Laboratory data

Sn (β (white)) | experimental | melting point 232 °C
P (white, no air present) | experimental | melting point 44 °C
Ni(NO3)2(H2O)6 (hydrate loses water, 6 to 4) | experimental | melting point 57 °C
Er(NO3)3(H2O)4 | experimental | melting point 84 °C
LaSc3(BO3)4 (C2/c, monoclinic, Nd-doped) | experimental | melting point 1600 °C
Na3AlF6 | experimental | melting point 1010 °C
CsBr (on heating) | experimental | melting point 641 °C
ThO2 (cubic) | experimental | melting point 3300 °C
MgF2 (P42/mnm, rutile) | experimental | melting point 1250 °C
SnCoSe2 (incongruent) | experimental | melting point 770 °C
Rh5Si3 (incongruent (peritectic)) | experimental | melting point 1470 °C
UB2 | experimental | melting point 2360 °C
FeSi2 (approximate) | experimental | melting point 1210 °C
KV(SO4)2(H2O)12 (cubic alum, melts in its water of crystallization) | experimental | melting point 20 °C
ZrO2 (Fm-3m, CaF2 type) | experimental | melting point 2720 °C
NH4SO3F | experimental | melting point 245 °C
ZrC | experimental | melting point 3500 °C
LiCl (Fm-3m, NaCl structure) | experimental | melting point 610 °C
Gd3Ga5O12 (garnet) | experimental | melting point 1720 °C
Sb (metallic) | experimental | melting point 630 °C
ScCl3 | experimental | melting point 968 °C
Se (grey) | experimental | melting point 221 °C
HgBr2 | experimental | melting point 241 °C
GeCl4 (β, metastable form) | experimental | melting point -52 °C
Te6Cl2O11 (incongruent) | experimental | melting point 580 °C
S (monoclinic (prismatic), approximate) | experimental | melting point 120 °C
Sc2O3 | experimental | melting point 2400 °C
Pb3(VO4)2 | experimental | melting point 952 °C
LiAlSi2O6 (spodumene) | experimental | melting point 1430 °C
LaPbBiS4 (congruent) | experimental | melting point 752 °C
Al6Si2O13 (ceramic, mullite, hot-pressed, 71.8 wt% alumina, attributed to metastable superheating) | experimental | melting point 1880 °C
FeTiO3 | experimental | melting point 1380 °C